Task: give the experimental result for Zn (polycrystal, phase grains in two-phase Nb-Zn alloy, 20-50 g load, 298 K).
Answer: microindentation hardness 67 kgf/mm²